formula, source, Pockels coefficient [pm/V]
"RbTiOPO4 (KTP type, r23, unclamped)", measured, 15.5
"Sr0.75Ba0.25Nb2O6 (tungsten bronze, r33, approximate)", measured, 1400
"GaP (at 560 nm, r41, clamped)", measured, -1.07
"LiNbO3 (at 633 nm, trigonal (3m), r33, clamped)", measured, 30.8
"LiTaO3 (at 633 nm, r42, unclamped)", measured, 22
"Ba2NaNb5O15 (at 633 nm, orthorhombic mm2, r51, unclamped (low frequency))", measured, 90
"LiNbO3 (at 633 nm, trigonal, r13)", measured, 8.6
"ZnS (F-43m, zincblende, r41)", measured, 1.6
"LiNbO3 (trigonal, r13, congruent)", measured, 11
"BaTiO3 (at 546 nm, tetragonal, r51, low frequency (unclamped))", measured, 1640
"CdS (at 633 nm, wurtzite, r33, clamped)", measured, 2.4
"LiNbO3 (at 633 nm, r13, unclamped, recommended value)", measured, 10.4
"RbH2PO4 (r63, clamped, 298 K)", measured, 14
"Ca2Nb2O7 (at 632.8 nm, monoclinic, r32, clamped)", measured, 6.4
"PbTiO3 (at 633 nm, r13, clamped (high frequency))", measured, 13.8
"LiTaO3 (point group 3m, r33, 303 K)", measured, 30.3